Reported measurements

Experiments find that InP (film, 1.2e+14 carriers per cm³, n-type, compensation Na/Nd 0.61, 77 K) has an electron mobility of 123000 cm²/(V s). Experiments find that ZnO (6e+16 carriers per cm³, unintentionally doped n-type, vapour-transport grown, approximate, Hall, 298 K) has an electron mobility of 220 cm²/(V s).